composition & method & refractive index \\
\hline
TiO2 (at 435.8 nm, 298 K) & experiment & 2.853 \\